Reported measurements

When UAl3 (298 K) is measured, the standard entropy is 32.5 cal/(mol K).

When HgBr2 (298 K) is measured, the standard entropy is 38.9 cal/(mol K).

When NbCl3 (298 K) is measured, the standard entropy is 35.2 cal/(mol K).

When MgCl2 (R-3m, CdCl2 type, 298 K) is measured, the standard entropy is 21.4 cal/(mol K).

When Co (hexagonal, 298 K) is measured, the standard entropy is 7.18 cal/(mol K).

Researchers measured BaH2 (298 K) and found that its standard entropy is 15.4 cal/(mol K).

When Nb2C (298 K) is measured, the standard entropy is 15.3 cal/(mol K).

Researchers measured Be2SiO4 (298 K) and found that its standard entropy is 15.4 cal/(mol K).

Researchers measured Fe3O4 (magnetite, 298 K) and found that its standard entropy is 36 cal/(mol K).

When ZrC0.96 (298 K) is measured, the standard entropy is 7.93 cal/(mol K).

When NaAlSi3O8 (low albite, 298.15 K) is measured, the standard entropy is 49.51 cal/(mol K).

Researchers measured CdBr2 (R-3m, CdCl2 type, 298 K) and found that its standard entropy is 33.2 cal/(mol K).

Researchers measured CdCO3 (R-3c, otavite, 298.15 K) and found that its standard entropy is 23.3 cal/(mol K).

When SiO2 (α-tridymite, 298.15 K) is measured, the standard entropy is 10.5 cal/(mol K).

Researchers measured CaHAsO4(H2O) (298 K) and found that its standard entropy is 35 cal/(mol K).

Researchers measured Nd2O3 (hexagonal, 298 K) and found that its standard entropy is 37.9 cal/(mol K).

When CdTe (F-43m, zincblende, 300 K) is measured, the standard entropy is 23 cal/(mol K).

When Ga2S3 (298 K) is measured, the standard entropy is 33.4 cal/(mol K).

When NbC0.996 (S298 - S0, without zero-point entropy, 298 K) is measured, the standard entropy is 8.46 cal/(mol K).

When Li3AlF6 (B, 298 K) is measured, the standard entropy is 44.907 cal/(mol K).

When InTe (298 K) is measured, the standard entropy is 25.26 cal/(mol K).

When Ba(ClO2)2 (298 K) is measured, the standard entropy is 47 cal/(mol K).

When Al2S3 (298 K) is measured, the standard entropy is 27.9 cal/(mol K).

Researchers measured Si (Fd-3m, diamond, 298 K) and found that its standard entropy is 4.5 cal/(mol K).

When CoCl2 (298 K) is measured, the standard entropy is 26.12 cal/(mol K).

Researchers measured Pb4SO7 (298 K) and found that its standard entropy is 81.4 cal/(mol K).

When K (298 K) is measured, the standard entropy is 15.39 cal/(mol K).

Researchers measured LiBr(H2O)2 (298 K) and found that its standard entropy is 38.8 cal/(mol K).

Researchers measured Eu (bcc, 298 K) and found that its standard entropy is 19.31 cal/(mol K).

When SbCl3 (298 K) is measured, the standard entropy is 43.6 cal/(mol K).

Researchers measured Pt5Se4 (298 K) and found that its standard entropy is 78.2 cal/(mol K).

When Rb2CO3 (β, 298 K) is measured, the standard entropy is 40.9 cal/(mol K).